Experiment gives Li2SO4(H2O) (tensor component 33, along x3 axis, 298 K) a static permittivity of 6.5.
Experiments find that GaAs (clamped) has a static permittivity of 12.3.
Experiment gives Al2O3 (ceramic, at 1 GHz, density 3.676 g/cm3, not fully dense, 298 K) a static permittivity of 9.1.
Experiments find that ZnO (P63mc, zincite, microwave or radio frequency, along a) has a static permittivity of 8.2.
Experiments find that ZnTe (298 K) has a static permittivity of 9.86.
Experiment gives Sr0.6Ba0.4Nb2O6 (unclamped, along c) a static permittivity of 1000.
Experiments find that Si (pure intrinsic, no free-carrier contribution, 298 K) has a static permittivity of 11.67.
Experiment gives LiTaO3 (in the basal plane) a static permittivity of 41.
Experiments find that Ba0.5Sr0.5TiO3 (film, 100 nm thick film, Pt electrodes) has a static permittivity of 725.
Experiments find that CaSO4(H2O)2 (gypsum, radio frequencies, natural mineral, along c) has a static permittivity of 5.4.
Experiment gives SiO2 (amorphous, silica glass, 293 K) a static permittivity of 3.81.
Experiment gives ZnTe (cubic, 298 K) a static permittivity of 9.7.
Experiments find that Sr0.48Ba0.52Nb2O6 (tetragonal tungsten bronze) has a static permittivity of 380.
Experiment gives MgWO4 (tensor component eps11, 5 to 500 kHz, along a, 298 K) a static permittivity of 18.
Experiments find that KNbO3 (orthorhombic, single-domain, at 100 kHz, along a, 298 K) has a static permittivity of 140.
Experiment gives BaZnF4 (at 100 MHz, along a, 298 K) a static permittivity of 11.
Experiments find that Si3N4 (amorphous, at 1 MHz, 300 K) has a static permittivity of 8.
Experiments find that TiO2 (P42/mnm, rutile, in the basal plane) has a static permittivity of 83.
Experiment gives Cr2O3 (R-3c, trigonal, 175 Hz to 2 MHz) a static permittivity of 12.
Experiment gives Sr2KNb5O15 (tungsten bronze, along c) a static permittivity of 430.
Experiments find that Pb(Ti0.48Zr0.52)O3 (ceramic, tetragonal perovskite, free, perpendicular to poling axis) has a static permittivity of 1180.
Experiment gives LiTaO3 (clamped, constant strain, along c) a static permittivity of 42.8.
Experiment gives BaTiO3 (constant stress, [111]-poled multidomain, 13.3 um domains, along [111], 298 K) a static permittivity of 2087.
Experiment gives MgTiO3 (ceramic) a static permittivity of 20.
Experiment gives LiNbO3 (unclamped, congruent, doped 2 mol% ZrO2, in the basal plane, 298 K) a static permittivity of 72.
Experiment gives Ca(Er0.5Ta0.5)O3 (ceramic, perovskite, microwave frequency) a static permittivity of 26.
Experiments find that Na0.46K0.04Bi0.5TiO3 (rhombohedral, unpoled, at 1 kHz, along [110], 298 K) has a static permittivity of 863.
Experiment gives SiO2 (amorphous, fused silica, 298 K) a static permittivity of 3.5.
Experiments find that RbCl has a static permittivity of 5.1.
Experiment gives CaSO4 (anhydrite, at about 100 MHz, along b) a static permittivity of 5.7.
Experiment gives NdBa2HfO5.5 (Fm-3m, at 1 MHz) a static permittivity of 26.
Experiment gives Si3N4 (amorphous, film) a static permittivity of 7.9.